With a bandgap of approximately 2.62 eV, Rb3Bi2Br9 is a semiconductor.

AgPbBiTe3 has a 0.28 eV bandgap.